Experiments find that Mn2SiO4 (Pnma, olivine, adiabatic, Hill average of single-crystal constants, 298 K) has a bulk modulus of 128.8 GPa.

Experiment gives Ba8Ga16Ge30 (298 K) a bulk modulus of 67.2 GPa.

Experiment gives Au (298 K) a bulk modulus of 173.5 GPa.

Experiment gives Cu (fcc) a bulk modulus of 138 GPa.

Experiments find that Al2O3 has a bulk modulus of 253 GPa.

Experiments find that BN (4-coordinate) has a bulk modulus of 369 GPa.

Experiment gives SiO2 (α-cristobalite, adiabatic, Voigt-Reuss-Hill average, 298 K) a bulk modulus of 16.4 GPa.

Experiment gives SiO2 (amorphous, adiabatic, from measured elastic constants) a bulk modulus of 36.57 GPa.

Experiments find that NH4ClO4 (orthorhombic, second-order Birch-Murnaghan fit, pressure derivative fixed at 4, 298 K) has a bulk modulus of 20.3 GPa.

Experiments find that CaMgSi2O6 (Ca-pyroxene, adiabatic) has a bulk modulus of 113 GPa.

Experiment gives Dy a bulk modulus of 38.4 GPa.

Experiment gives V2O3 (R-3c, α-Al2O3 type (trigonal), isothermal, Hill average, 273 K) a bulk modulus of 165.79 GPa.

Experiments find that Pt (Fm-3m, fcc) has a bulk modulus of 288 GPa.

Experiments find that ZrSiO4 (zircon, adiabatic, 298 K) has a bulk modulus of 223.9 GPa.

Experiment gives KCl (derived from adiabatic value, 800 K) a bulk modulus of 13.2 GPa.

Experiments find that Co2SiO4 (isothermal, 298 K) has a bulk modulus of 147.1 GPa.